Laboratory data

[measured] PbO (298 K): standard entropy = 69.5 J/(mol K)
[measured] Ho2O3 (298 K): standard entropy = 158.2 J/(mol K)